Experimental results

HgS (hypercinnabar (γ)) | measured | unit cell a = 6.86 Å, c = 14.07 Å
Co(NH3)6(SeO4)I (Fm-3m, K2PtCl6 type) | measured | unit cell a = 10.79 Å